Values from experiment

Q: What Vickers hardness has been measured for Rh (99.6% pure, vacuum annealed at 1600 C, 473 K)?
A: 121 kgf/mm².